Laboratory data

By experiment, one obtains for Ar (polycrystal, solid) a transverse speed of sound of 0.97 km/s. By experiment, one obtains for SrSO4 (celestite, isotropic polycrystal average) a transverse speed of sound of 2.33 km/s. Measurements on Ba6Dy2Al4O15 (ceramic, about 96% dense ceramic, 298 K) yield a transverse speed of sound of 2.708 km/s. Measurements on GeO2 (P42/mnm, rutile, 298 K) yield a transverse speed of sound of 4.9 km/s. By experiment, one obtains for GaAs (long-wavelength limit, along [100]) a transverse speed of sound of 3.357 km/s. Measurements on Al2O3 (R-3c, α-Al2O3, adiabatic, Hill average of single-crystal constants, 300 K) yield a transverse speed of sound of 6.336 km/s. Measurements on ZnO (P63mc, polycrystal, zincite, 99% dense, 298 K) yield a transverse speed of sound of 2.803 km/s. By experiment, one obtains for ZnO (along 39° Y) a transverse speed of sound of 3.2 km/s. Measurements on MgO yield a transverse speed of sound of 5.9974 km/s. By experiment, one obtains for CaMgSi2O6 (diopside, displacement along [0-11], along [011]) a transverse speed of sound of 4.83 km/s. Measurements on BeO (P63mc, wurtzite, Hill average of single-crystal elastic constants, 298 K) yield a transverse speed of sound of 7.411 km/s. Measurements on NaCl (Fm-3m, halite) yield a transverse speed of sound of 2.59 km/s. Measurements on Al2Si2O5(OH)4 (kaolinite) yield a transverse speed of sound of 2.84 km/s. By experiment, one obtains for FeSiO3 (pyroxene (ferrosilite)) a transverse speed of sound of 3.72 km/s. By experiment, one obtains for Hg2Cl2 (I4/mmm, tetragonal, polarised along [110], along [1-10], 300 K) a transverse speed of sound of 0.347 km/s. Measurements on Fe3Al2(SiO4)3 (Ia-3d, almandine garnet) yield a transverse speed of sound of 4.77 km/s. Measurements on Cu0.7Zn0.3 (298 K) yield a transverse speed of sound of 2.11 km/s. By experiment, one obtains for CsI (along [111], 293 K) a transverse speed of sound of 1.32 km/s. By experiment, one obtains for SrF2 (Fm-3m, fluorite, Hill average of single-crystal constants, 300 K) a transverse speed of sound of 2.844 km/s. By experiment, one obtains for Na0.44Ca0.56Al1.56Si2.44O8 (plagioclase, displacement along [100], along [001]) a transverse speed of sound of 3.4 km/s. Measurements on CsBr (polarized along [1-10], along [110], 293 K) yield a transverse speed of sound of 1.59 km/s. Measurements on Mg2SiO4 (olivine, Hill average of single-crystal constants, 298 K) yield a transverse speed of sound of 5.018 km/s. Measurements on LiF (Fm-3m, rock salt, adiabatic, Hill average from single-crystal constants, 295 K) yield a transverse speed of sound of 4.301 km/s. Measurements on InSb (F-43m, zincblende, along [100]) yield a transverse speed of sound of 2.29 km/s.